Reported measurements

As measured, K0.5Na0.5NbO3 (doped with 1% Ba, magnitude only) is found to have a piezoelectric coefficient d31 of 43 pC/N.

BaTiO3 (tetragonal, multidomain, [111] poled, electric field after high uniaxial stress, along [111]) was studied experimentally, and its piezoelectric coefficient d31 equals -144 pC/N.

As measured, BaTiO3 (ceramic, polarized, from industrial-grade raw materials) is found to have a piezoelectric coefficient d31 of -46.7 pC/N.

As measured, BaTiO3 (ferroelectric phase) is found to have a piezoelectric coefficient d31 of -34 pC/N.

As measured, BaTiO3 (ceramic, poled, ultrasonic frequency, 298 K) is found to have a piezoelectric coefficient d31 of -78 pC/N.

As measured, Gd2(MoO4)3 (orthorhombic, point group mm2) is found to have a piezoelectric coefficient d31 of 1.5 pC/N.

(PbMg0.3333Nb0.6667O3)0.67(PbTiO3)0.33 (multidomain, poled) was studied experimentally, and its piezoelectric coefficient d31 equals -1300 pC/N.

As measured, Pb(Zr0.52Ti0.48)O3 (ceramic, perovskite, poled, 298 K) is found to have a piezoelectric coefficient d31 of -93.5 pC/N.

BaTiO3 (ceramic, poled, magnitude printed without sign, 298 K) was studied experimentally, and its piezoelectric coefficient d31 equals -78 pC/N.

Pb0.965La0.025Ti0.965Mn0.01O2.9525 (ceramic, tetragonal perovskite, poled ceramic, 298 K) was studied experimentally, and its piezoelectric coefficient d31 equals -4.4 pC/N.

As measured, (Bi0.5Na0.5)0.8(Bi0.5K0.5)0.2TiO3 (ceramic, magnitude only) is found to have a piezoelectric coefficient d31 of 46.9 pC/N.

As measured, BaTi0.95Zr0.05O3 (ceramic, poled ceramic) is found to have a piezoelectric coefficient d31 of -60 pC/N.

As measured, Ba0.80Pb0.08Ca0.12TiO3 (ceramic, poled ceramic) is found to have a piezoelectric coefficient d31 of -35 pC/N.

Pb(Zr0.52Ti0.48)O3 (film, effective thin-film coefficient d31,f, polycrystalline 1 um sol-gel film clamped on substrate) was studied experimentally, and its piezoelectric coefficient d31 equals -104.3 pC/N.

PbNb2O6 (ceramic, polarized ceramic, 298 K) was studied experimentally, and its piezoelectric coefficient d31 equals -11 pC/N.

As measured, PbZn0.2933Nb0.5867Ti0.12O3 (tetragonal perovskite, single-domain, 298 K) is found to have a piezoelectric coefficient d31 of -207 pC/N.